In the laboratory, Pd (for H, 1200 K) shows a diffusion coefficient of 0.00041 cm²/s.
According to lab measurements, MgO (for Ni, 1273 K) has a diffusion coefficient of 9.2e-14 cm²/s.
In the laboratory, CuI (for Ag, 722 K) shows a diffusion coefficient of 2.25e-05 cm²/s.
According to lab measurements, Cu (for Cu, 773 K) has a diffusion coefficient of 1e-14 cm²/s.
In the laboratory, Al (at melting point, for Al, 933 K) shows a diffusion coefficient of 1.2e-08 cm²/s.
According to lab measurements, Fe3C (cementite, for N, 823 K) has a diffusion coefficient of 4.8e-11 cm²/s.
According to lab measurements, Si (for P, 1573 K) has a diffusion coefficient of 8e-12 cm²/s.
In the laboratory, Ni0.857Fe2.143O4 (spinel, self-diffusion, in air, for Fe, 1593 K) shows a diffusion coefficient of 2.9e-10 cm²/s.
In the laboratory, Cu1.985Te (chemical diffusion coefficient, for Cu, 673 K) shows a diffusion coefficient of 0.0008 cm²/s.
According to lab measurements, CdS (for I, 1273 K) has a diffusion coefficient of 5e-12 cm²/s.
According to lab measurements, ZnSe (polycrystal, CrSe powder source, average of two methods, for Cr, 1273 K) has a diffusion coefficient of 5.7e-10 cm²/s.
In the laboratory, Cr2O3 (lattice diffusion, in air, oxygen activity 0.2, for Cr, 1373 K) shows a diffusion coefficient of 1.2e-16 cm²/s.
According to lab measurements, GaAs (Si doping in the 10^18 cm-3 range, approximate, for Si, 873 K) has a diffusion coefficient of 5e-18 cm²/s.
According to lab measurements, Co1.11Fe1.89O4 (self-diffusion, depends on oxygen pressure, for Co, 1403 K) has a diffusion coefficient of 5e-11 cm²/s.
In the laboratory, Si (read from a reference graph, for B, 1418 K) shows a diffusion coefficient of 9.2e-13 cm²/s.
In the laboratory, Ti0.965V0.035 (β, partial diffusion coefficient, for V, 1523 K) shows a diffusion coefficient of 1.49e-08 cm²/s.
According to lab measurements, Cu2S (for Cu, 673 K) has a diffusion coefficient of 1e-05 cm²/s.
According to lab measurements, Si (for Sb, 1429 K) has a diffusion coefficient of 1e-13 cm²/s.
In the laboratory, Fe (for N, 1273 K) shows a diffusion coefficient of 1.35e-07 cm²/s.
In the laboratory, CoTe (polycrystal, γ, for Co, 1078 K) shows a diffusion coefficient of 1.5e-07 cm²/s.
According to lab measurements, Pb (fcc, 3 at% Mg, for Mg, 523 K) has a diffusion coefficient of 1.1e-09 cm²/s.
In the laboratory, Cu2S (β (high chalcocite), self-diffusion, approximate value, for Cu, 407 K) shows a diffusion coefficient of 6e-07 cm²/s.
In the laboratory, SiO2 (amorphous, for He, 298 K) shows a diffusion coefficient of 2.4e-08 cm²/s.
According to lab measurements, Al (chemical diffusion, near 0 at% Zn, for Zn, 713 K) has a diffusion coefficient of 4.92e-10 cm²/s.
According to lab measurements, Fe (Im-3m, bcc, for C, 1000 K) has a diffusion coefficient of 8.7e-07 cm²/s.
According to lab measurements, Cu1.77Se (interdiffusion against Cu1.77Ag0.05Se, for Ag, 545 K) has a diffusion coefficient of 1.6e-06 cm²/s.
According to lab measurements, PbTe (tracer, Te saturated, for Pb, 973 K) has a diffusion coefficient of 3.2e-10 cm²/s.
In the laboratory, Al2O3 (lattice diffusion, for Al, 1673 K) shows a diffusion coefficient of 4e-14 cm²/s.
According to lab measurements, SiO2 (amorphous, for H2, 1273 K) has a diffusion coefficient of 7.3e-06 cm²/s.
According to lab measurements, HgSe (interdiffusion, metal saturated, extrapolated to pure compound, for Cd, 823 K) has a diffusion coefficient of 2e-09 cm²/s.
In the laboratory, Ag0.835Cd0.165 (partial (intrinsic) coefficient in concentration gradient, for Ag, 1073.5 K) shows a diffusion coefficient of 1.32e-09 cm²/s.
According to lab measurements, CoFe2O4 (spinel, self-diffusion, for Fe, 1403 K) has a diffusion coefficient of 1e-11 cm²/s.